Band gap
- thallium monosulfide: 0.9 eV
- UTl3: 0 eV
- TlMo6O17: 0 eV
- TlSbSe2: 0.82 eV
- Zr3Tl: 0 eV
- Tl3AsS4: 1.8 eV
- Tl2SiSe3: 2.1 eV
- Tl2SnSe3: 1.3 eV
- TlGaSn2Se6: 1.86 eV
- thallium(III) oxide (Tl2O3): 1.4 eV